composition	linear thermal expansion coefficient (lab-measured) [10⁻⁶/K]
Ba3Bi2(BO3)4 (along a, 973 K)	32
Ti (P63/mmc, α (cph), along a, 298 to 498 K)	11
Mg2SiO4 (forsterite, along c)	13.3
Ru0.42Al0.2Cr0.38 (Pm-3m, polycrystal, B2, 298 to 1523 K)	11
PbCl2 (orthorhombic, along a, 298 K)	34
Re (P63/mmc, hcp, 293 to 373 K)	6.6
W2C (hexagonal, 298 to 1773 K)	4
Ca0.98Mn0.87Mg0.10Zn0.05SiO4 (olivine, mean over high-temperature range, along b)	10.2
Ti (P63/mmc, hcp, 700 K)	10.5
Cu (mean from 0 °C, 83.15 to 273.15 K)	13.95
Si (Fd-3m, diamond structure, 200 K)	1.43
Na (Im-3m, bcc, 293 to 373 K)	71
MgO (cubic)	10.6
GaN (along c, 298 K)	3.2
Al2O3	4.3
Si3N4 (P63/m, β, bulk, 298 to 1773 K)	3.66
Fe (293 to 1173 K)	15
NbB2 (1300 to 2300 K)	8.5
SiC (6H)	4.9
Mo (bcc)	5.6
ZnS (hexagonal, 200 K)	5
MgSiO3 (orthorhombic enstatite, along b, 300 K)	14.5
B4C (298 to 773 K)	4.78
SiC (500 K)	4.2